Experimental results

Measurements on Hf (hcp) yield a bulk modulus of 109 GPa.
Measurements on MnO (adiabatic, 350 K) yield a bulk modulus of 148 GPa.
By experiment, one obtains for Nb (Im-3m, bcc, 298 K) a bulk modulus of 173 GPa.
Measurements on Ni76P24 (amorphous) yield a bulk modulus of 110 GPa.
Measurements on SnS2 yield a bulk modulus of 28 GPa.
Measurements on Ta (Im-3m, bcc) yield a bulk modulus of 192 GPa.
Measurements on Cr2O3 (R-3c, corundum type, K' fixed at 4, 300 K) yield a bulk modulus of 238 GPa.
By experiment, one obtains for KCl (cubic, 200 K) a bulk modulus of 19 GPa.
By experiment, one obtains for CaO (isothermal, 300 K) a bulk modulus of 111 GPa.
Measurements on AgCl0.391Br0.609 (isothermal) yield a bulk modulus of 38 GPa.
By experiment, one obtains for MgAl2O4 (spinel, 298 K) a bulk modulus of 193 GPa.
By experiment, one obtains for Si a bulk modulus of 98 GPa.
By experiment, one obtains for CaSiO3 (Pm-3m, cubic perovskite, isothermal, 300 K) a bulk modulus of 236 GPa.
Measurements on Mg2Si2O6 (Pbca, orthoenstatite, fit to data below 4 GPa) yield a bulk modulus of 96 GPa.
By experiment, one obtains for CeO2 (Fm-3m, fluorite) a bulk modulus of 230 GPa.
By experiment, one obtains for Na (isothermal, 298 K) a bulk modulus of 6.4 GPa.
By experiment, one obtains for Mg2SiO4 (isothermal, isotropic average, 1200 K) a bulk modulus of 107 GPa.
Measurements on GdAlO3 (perovskite, isotropic aggregate) yield a bulk modulus of 203 GPa.
By experiment, one obtains for Si136 (clathrate-II, guest-free, possibly residual Na) a bulk modulus of 90 GPa.
Measurements on Al2SiO5 (andalusite, 298 K) yield a bulk modulus of 144 GPa.
Measurements on W (from single-crystal elastic constants, 1373 K) yield a bulk modulus of 292 GPa.
Measurements on CaB2Si2O8 (danburite, isothermal, K' fixed at 4) yield a bulk modulus of 114 GPa.
Measurements on Al (isothermal, 713 K) yield a bulk modulus of 63 GPa.
Measurements on CaMgSi2O6 (diopside, adiabatic, 298 K) yield a bulk modulus of 114 GPa.